Experimental results

Experiments find that YbF3 has a melting point of 1161 °C.
Experiments find that UIr2 (incongruent, approximate) has a melting point of 1850 °C.
Experiments find that NbSi2 (approximate) has a melting point of 1950 °C.
Experiment gives (PNClF)4 a melting point of -25 °C.
Experiments find that Ni3Si (after solid-state transformation at 1035 C) has a melting point of 1170 °C.
Experiment gives GeO2 (trigonal, C8 type) a melting point of 1115 °C.
Experiments find that NH4H2PO3 (P21/c, monoclinic) has a melting point of 123 °C.
Experiment gives MnS (cubic) a melting point of 1620 °C.
Experiment gives ZrO2 (ceramic, listed for yttria-stabilised Y-TZP) a melting point of 2680 °C.
Experiments find that PClF2S (triple point) has a melting point of -155.2 °C.
Experiments find that KNbO3 (incongruent) has a melting point of 1039 °C.
Experiment gives SrHI (P4/nmm, PbFCl type) a melting point of 710 °C.
Experiments find that W2C (P-3m1) has a melting point of 2857 °C.
Experiments find that Rb has a melting point of 38 °C.
Experiments find that Ne (solid, isotope 20Ne) has a melting point of -248.49 °C.
Experiments find that Li3N has a melting point of 815 °C.
Experiments find that K2HgI4 has a melting point of 105 °C.
Experiments find that PbS (stoichiometric composition, total vapour pressure 0.3 atm) has a melting point of 1077 °C.
Experiment gives Ga4S5 (incongruent) a melting point of 940 °C.
Experiments find that Al(PO3)3 has a melting point of 1489 °C.
Experiment gives MgZn2 (P63/mmc, C14 Laves) a melting point of 590 °C.
Experiments find that YVO4 (Nd-doped) has a melting point of 1830 °C.
Experiments find that Pb3Te5I8 (incongruent (peritectic)) has a melting point of 385 °C.
Experiment gives Ni(NH3)6(ClO3)2 a melting point of 180 °C.